Experimental results

Q: What band gap has been measured for InAs (F-43m, zincblende, 0 K)?
A: 0.4 eV.